Measured properties

composition, source, refractive index
"Cu (at 950 nm, 293 K)", experimental, 0.13
"Fe2(SO4)2(OH)2(H2O)7 (at 589 nm, hohmannite, Knoxville sample, middle principal value)", experimental, 1.643